TlCl is known to have a forbidden gap of approximately 3.2 eV. Tl4SiSe4 has a forbidden gap of 1.7 eV. What is the forbidden gap of Tl2Te3? It is 0.7 eV. TlI's forbidden gap is 2.8 eV.